Experiment gives Al2O3 (1s, may include charging shift, for Al) a core-level binding energy of 1561.2 eV.
Experiments find that Tb (4d, for Tb) has a core-level binding energy of 148 eV.
Experiment gives CuO (2p1/2, C1s at 285.0 eV, for Cu) a core-level binding energy of 953.3 eV.
Experiment gives TiO2 (film, 2p1/2, in passive film on Ti-6Al-4V, for Ti) a core-level binding energy of 464.3 eV.
Experiment gives TiO2 (I41/amd, film, anatase, Ti 3p, for Ti) a core-level binding energy of 37.9 eV.
Experiment gives Nd (3p1/2, for Nd) a core-level binding energy of 1403 eV.
Experiments find that Ni(OH)2 (β, 2p3/2, for Ni) has a core-level binding energy of 856.2 eV.
Experiments find that WO3 (3d5/2, for W) has a core-level binding energy of 1810.6 eV.